Laboratory data

formula, source, diffusion prefactor D0 [cm²/s]
"Fe (dilute, for P, 1184 to 1665 K)", lab-measured, 0.0933
"PbSe (1e+18 carriers per cm³, for Pb)", lab-measured, 4.98e-06
"H2O (ice, self-diffusion, for H2O, 213 to 273 K)", lab-measured, 11
"FeTiO3 (ilmenite, implanted gas, for Ar, 1273 K)", lab-measured, 1e-10
"Hf (P63/mmc, α, hcp, for Hf, along c)", lab-measured, 0.86
"MgO (extrinsic, below about 2170 K; break not reproduced in later work, for Mg)", lab-measured, 7.48e-06
"V (for V, 1633 to 2103 K)", lab-measured, 214
"Cu0.771Ni0.229 (for Ni, 1203 to 1386 K)", lab-measured, 0.063